{"formula": "AgBr", "source": "measured", "Frenkel pair formation energy [eV]": 1.1}
{"formula": "AgBr (cation Frenkel pair, for Ag)", "source": "measured", "Frenkel pair formation energy [eV]": 1.1}
{"formula": "BaF2 (anion Frenkel defect, for F)", "source": "measured", "Frenkel pair formation energy [eV]": 1.9}
{"formula": "UO2 (derived with a defect model, for O)", "source": "measured", "Frenkel pair formation energy [eV]": 3.5}
{"formula": "AgCl", "source": "measured", "Frenkel pair formation energy [eV]": 1.4}
{"formula": "AgBr (Fm-3m, sodium chloride structure, cation Frenkel pair, enthalpy, for Ag)", "source": "measured", "Frenkel pair formation energy [eV]": 1.2}
{"formula": "AgCl (rock salt, approximate, for Ag)", "source": "measured", "Frenkel pair formation energy [eV]": 1.4}